Researchers measured NaMnSb (P4/nmm, PbFCl type) and found that its Néel temperature is 380 K. When TbCu3Fe4O12 (Im-3, A-site-ordered quadruple perovskite, coincides with Cu-Fe charge-transfer transition) is measured, the Néel temperature is 240 K. When MnSe0.6Te0.4 (Fm-3m, NaCl type) is measured, the Néel temperature is 120 K. When TmTe (Fm-3m, NaCl type, approximate value) is measured, the Néel temperature is 0.4 K. When Nb2Co4O9 is measured, the Néel temperature is 30 K. Researchers measured KMnF3 (perovskite) and found that its Néel temperature is 88 K. Researchers measured Nd (P63/mmc, α, double c.p.h., ordinary) and found that its Néel temperature is 8 K. Researchers measured Ho0.95Tb0.05 (onset of helical order) and found that its Néel temperature is 138 K. Researchers measured LaMnO3 (Pnma, distorted perovskite, Pnma, A-type antiferromagnet) and found that its Néel temperature is 139 K. When HoNi1.985Co0.015B2C is measured, the Néel temperature is 8 K. When NiF2 (P42/mnm, rutile) is measured, the Néel temperature is 73.2 K. When Li4FeSbO6 (C2/m, approximate, in 0.1 T) is measured, the Néel temperature is 3.6 K. Researchers measured TbSb and found that its Néel temperature is 15.4 K. Researchers measured KMnF3 and found that its Néel temperature is 87 K. Researchers measured Mn2N (P-3m1, CdI2 type) and found that its Néel temperature is 301 K. When CdV2O4 (spinel, collinear order) is measured, the Néel temperature is 35 K. Researchers measured Tb0.5Ho0.5 and found that its Néel temperature is 183 K. Researchers measured GdTe2 (tetragonal) and found that its Néel temperature is 9.8 K. Researchers measured TbPd2Si (Pnma, Fe3C type) and found that its Néel temperature is 21 K. When Mn0.66V0.31O (Fm-3m, NaCl type) is measured, the Néel temperature is 170 K. When Mn3B2O6 is measured, the Néel temperature is 35 K. When NiO (Fm-3m, first-order transition) is measured, the Néel temperature is 523 K. Researchers measured Er1.2Mo6Se8 (lambda anomaly in superconducting state, order probably antiferromagnetic) and found that its Néel temperature is 1.07 K. Researchers measured (Ba0.98Sr0.02)4Ir3O10 and found that its Néel temperature is 130 K.